Table 1. Bandgap of some solids
Material	Eg (eV)
dineodymium triselenide	1.6
Tl4SiSe4	1.7